Task: give the experimental result for Ba3CoSb2O9 (120° structure in the ab-plane, zero field).
Answer: magnetic order antiferromagnetic

Q: What magnetic order has been measured for ErCo2B2C (collinear)?
A: antiferromagnetic.

Task: give the experimental result for TbAlGe (YAlGe type).
Answer: magnetic order antiferromagnetic

Task: give the experimental result for UNiGa.
Answer: magnetic order antiferromagnetic

Task: give the experimental result for Nd2CuO4 (noncollinear).
Answer: magnetic order antiferromagnetic

Task: give the experimental result for Ti0.987Co0.013O2 (I41/amd, film, anatase, oxygen-deficient, sputtered film, hysteresis at room temperature).
Answer: magnetic order ferromagnetic

Q: What magnetic order has been measured for Ga0.995Mn0.005As (F-43m, film, 1.9e+19 carriers per cm³, zincblende, p-type)?
A: ferromagnetic.

Task: give the experimental result for Fe3Si4O10(OH)2 (minnesotaite, metamagnetic above about 0.5 T).
Answer: magnetic order antiferromagnetic